formula	unit cell (measured)
Pb2(UO2)(CO3)3 (widenmannite)	a = 4.98 Å, b = 9.39 Å, c = 8.96 Å